Experimental results

When Ag2S (high-argentite, I, cubic, 873 K) is measured, the unit cell is a = 6.27 Å.